formula	Vickers hardness (experimental) [kgf/mm²]
TaN (hexagonal)	1060
Hf21Nb25Ti15V15Zr24 (bcc)	389
Cu12Sb4S13 (tetrahedrite, natural mineral, mean value)	360
Cu2SnS3 (P1, mohite, 20 g load)	179
Pt0.831Pd0.169	90
PuBi (Fm-3m, NaCl type)	120
NiAl3	720
Fe23.75Mn23.75Ni23.75Co23.75Mo5 (fcc)	137
MoB (β, TaB type)	2250
TiC0.6 (approximate value)	1600
Fe40Ni40B20 (amorphous, metallic glass before annealing, 0.05 kgf load)	1050
Be	156
Ru (as melted)	455
WSi2 (HV 0.10 (0.1 kgf load))	1200
Zr (HV 10)	140
CaCO3 (R-3c, (0001) face, calcite)	105
Ir0.49Al0.51 (Pm-3m, polycrystal, B2, average, nominal composition, reactive hot pressed, some small voids)	884
Ti (iodide titanium, resistance ratio 56)	63
NbC (Fm-3m, NaCl type, microhardness)	2050
Ta (fully annealed bulk, 300 K)	80
Cr (film, electroplated)	800
W0.53NbMoTa (Im-3m, polycrystal, bcc, laser-deposited, as-built, porous sample, 298 K)	497.6
HfC	2910
MoSi2 (I4/mmm, tetragonal, 100 g load)	1290
WC	2600
Fe3O4 (magnetite, mean for natural mineral, range 480-734)	581
SiO2 (amorphous, fused silica, 0.1 kg load)	650
Mo2C	1480
Pt (Fm-3m, fcc)	40
MgB2 (film, aerosol-deposited at room temperature, nanocrystalline)	700
FeO (wüstite, inclusion in steel)	430
Au (film, electrodeposited from hot cyanide electrolyte)	65